Measured properties

According to lab measurements, CsMnF4 (powder) has a Curie-Weiss temperature of 27 K.

In the laboratory, MnIn0.6Cr1.4S4 (Fd-3m, spinel) shows a Curie-Weiss temperature of -21 K.

According to lab measurements, K2CuF4 (K2NiF4 type, along c) has a Curie-Weiss temperature of 22.5 K.

In the laboratory, RbMg0.35Mn0.65Cl3 shows a Curie-Weiss temperature of -120 K.

In the laboratory, YNi4B shows a Curie-Weiss temperature of -2.6 K.

In the laboratory, FeBr2 (P-3m1, CdI2 type, in the basal plane) shows a Curie-Weiss temperature of -3 K.

According to lab measurements, NdB4 (P4/mbm, UB4 type) has a Curie-Weiss temperature of -12 K.

In the laboratory, UNi2Si2 (I4/mmm, ThCr2Si2 type, along c) shows a Curie-Weiss temperature of -15 K.

In the laboratory, PrPdSn (Pnma, TiNiSi type) shows a Curie-Weiss temperature of -2 K.

In the laboratory, NpMn2 (Fd-3m, cubic Laves phase (MgCu2 type)) shows a Curie-Weiss temperature of 21 K.

According to lab measurements, Co has a Curie-Weiss temperature of 1428 K.

According to lab measurements, SrEr2S4 (I-43d, Th3P4 type) has a Curie-Weiss temperature of -5 K.

In the laboratory, NdRhGe (Pnma, TiNiSi type) shows a Curie-Weiss temperature of -10 K.

According to lab measurements, Ni (from Curie-Weiss fit above transition) has a Curie-Weiss temperature of 650 K.

According to lab measurements, DyAl2 has a Curie-Weiss temperature of 68 K.

In the laboratory, MgMnO3 (R-3, ilmenite) shows a Curie-Weiss temperature of -36 K.